Laboratory data

CuO (tenorite, monoclinic) | measured | unit cell a = 4.684 Å, b = 3.425 Å, c = 5.129 Å
Ba2Be3O5 (orthorhombic) | measured | unit cell a = 7.4 Å, b = 9.4 Å, c = 19.4 Å
V3Ir (Pm-3n, Cr3Si type) | measured | unit cell a = 4.786 Å
AlAs (300 K) | measured | unit cell a = 5.661 Å